Experimental results

Experiments find that Ca3Al2Si3O12 (grossularite) has a density of 3.5 g/cm³. Experiments find that Au0.599Ag0.312Cu0.089 has a density of 16 g/cm³. Experiment gives LiAlSi4O10 (petalite) a density of 2.4 g/cm³. Experiments find that BaZrO3 (cubic, theoretical density) has a density of 6.3 g/cm³. Experiments find that BeSO4(H2O)4 (tetragonal, 298 K) has a density of 1.7 g/cm³. Experiment gives Mg5(BO3)3F (Pnma, calculated from X-ray cell) a density of 3.1 g/cm³. Experiment gives PbTeO3 (matthiasweilite, triclinic, X-ray density) a density of 7.3 g/cm³. Experiment gives Pb9Te2O13(OH)(NO3)3 (tetragonal, calculated from X-ray cell) a density of 7.2 g/cm³. Experiment gives Au0.698Pt0.302 (annealed, 70Au-30Pt by weight, 293 K) a density of 20 g/cm³. Experiment gives Pu (δ', body-centered tetragonal, high-temperature phase, true measurement temperature unclear) a density of 16 g/cm³. Experiments find that B12S (contains up to 2% C) has a density of 2.4 g/cm³. Experiment gives SiO2 (amorphous, film, thermal oxide grown in pure oxygen) a density of 2.2 g/cm³. Experiment gives Sm2O3 (B, monoclinic) a density of 7.7 g/cm³. Experiment gives Cu2SnS3 (monoclinic, X-ray density) a density of 4.7 g/cm³. Experiment gives LiNbO3 (printed as specific gravity) a density of 4.6 g/cm³. Experiment gives Ti a density of 4.5 g/cm³. Experiments find that Fe0.513Co0.487 (50 wt% Co) has a density of 8.3 g/cm³. Experiment gives Al12(VO)2V6O35(H2O)30 (satpaevite) a density of 2.4 g/cm³. Experiments find that AlN (ceramic, 98-99.8% purity) has a density of 3.3 g/cm³. Experiment gives Li (bcc, 293 K) a density of 0.53 g/cm³. Experiments find that La2S3 (cubic, 298 K) has a density of 4.9 g/cm³. Experiment gives Ag2.7Sr6Sn4.3S16 (cubic, calculated from X-ray cell) a density of 4.1 g/cm³. Experiment gives BaCO3 (witherite, given as specific gravity) a density of 4.3 g/cm³. Experiment gives SrSi2O2N2 (P1, Eu2+-activated phosphor) a density of 3.8 g/cm³.